Reported measurements

| composition | elastic constant C11 [GPa], experimental |
|---|---|
| Cd (hexagonal, isothermal, 293 K) | 110 |
| W | 533 |